Na2CsC60 (fcc, sample No. 2 of same nominal composition) was studied experimentally, and its unit cell equals a = 14.176 Å.
As measured, GdAuPb (F-43m, powder, MgAgAs type) is found to have a unit cell of a = 6.775 Å.
As measured, NdSrFeO4 (I4/mmm, K2NiF4 type) is found to have a unit cell of a = 3.846 Å, c = 12.594 Å.
As measured, UGeTe (I4/mmm, powder, UGeTe type) is found to have a unit cell of a = 4.11 Å, c = 17.599 Å.
As measured, Ce3Co0.5SnS7 (hexagonal) is found to have a unit cell of a = 10.171 Å, c = 5.984 Å.
As measured, Pb10(PO4)6O (apatite) is found to have a unit cell of a = 9.84 Å.
As measured, Ge3Bi2Te6 (trigonal) is found to have a unit cell of a = 4.273 Å, c = 62.634 Å.
Sb (grey) was studied experimentally, and its unit cell equals a = 4.307 Å, c = 11.273 Å.